| Crystal | Band gap (eV) |
|---|---|
| Al4SiO8 | 7.7 |
| Al0.44In0.56P | 2.33 |